Measured properties

YbRh2Si2 (approximate value at the thermopower minimum, 80 K) by measurement -> Seebeck coefficient -60 μV/K
Pb0.975K0.025Te0.70Se0.25S0.05 (7.7e+19 carriers per cm³, p-type, 298 K) by measurement -> Seebeck coefficient 41.106 μV/K